Values from experiment

Measurements on UO2Br2 (P41212, tetragonal) yield a unit cell of a = 8.864 Å, c = 5.909 Å.

By experiment, one obtains for UBi (Fm-3m, B1 (rock salt)) a unit cell of a = 6.356 Å.